Values from experiment

[experimental] Nb (bcc, 298 K): thermal conductivity = 0.52 W/(cm K)
[experimental] Ag (298 K): thermal conductivity = 4.03 W/(cm K)
[experimental] InSb (total, n-type, resistivity 4.5e-4 ohm cm, 773 K): thermal conductivity = 0.075 W/(cm K)
[experimental] Al2O3 (R-3c, ceramic, corundum, 99.9% pure, 1-6 um grains, 673 K): thermal conductivity = 0.13 W/(cm K)
[experimental] CdSe (hexagonal): thermal conductivity = 0.09 W/(cm K)
[experimental] SiC (P63mc, 4H, heavily nitrogen-doped n+ substrate, along c, 298 K): thermal conductivity = 3.3 W/(cm K)
[experimental] InP (F-43m, zincblende, lattice part, 300 K): thermal conductivity = 0.9 W/(cm K)
[experimental] LiF (colour-centre laser crystal): thermal conductivity = 0.103 W/(cm K)
[experimental] NaF (compressed 0.7%, dislocation density 8.3e6 cm-2, 78.9 K): thermal conductivity = 1.4 W/(cm K)
[experimental] SiO2 (amorphous, fused silica, 314.2 K): thermal conductivity = 0.0118 W/(cm K)
[experimental] U (194 K): thermal conductivity = 0.257 W/(cm K)
[experimental] UO2 (Fm-3m, fluorite, at theoretical density, 1273 K): thermal conductivity = 0.035 W/(cm K)
[experimental] AlN (polycrystal): thermal conductivity = 2.6 W/(cm K)
[experimental] Ga0.27In0.73P0.40As0.60 (F-43m, zincblende, 300 K): thermal conductivity = 0.044 W/(cm K)
[experimental] Ge (solid at melting point, 1209 K): thermal conductivity = 0.173 W/(cm K)
[experimental] CaTiO3 (374.5 K): thermal conductivity = 0.0435 W/(cm K)
[experimental] Si (approximate): thermal conductivity = 1.5 W/(cm K)
[experimental] GaSb (F-43m, zincblende, 300 K): thermal conductivity = 0.35 W/(cm K)
[experimental] KH2AsO4 (tetragonal, along c, 302.1 K): thermal conductivity = 0.0191 W/(cm K)
[experimental] SiO2 (amorphous, film, thermally grown oxide): thermal conductivity = 0.0138 W/(cm K)
[experimental] Cr7C3 (trigonal, 293 K): thermal conductivity = 0.11 W/(cm K)
[experimental] NaCl (369.8 K): thermal conductivity = 0.053 W/(cm K)
[experimental] ZnS (F-43m, sphalerite, 298 K): thermal conductivity = 0.256 W/(cm K)
[experimental] Y3Al5O12 (Ia-3d, garnet, Nd-doped, 4e19 Nd per cm3): thermal conductivity = 0.11 W/(cm K)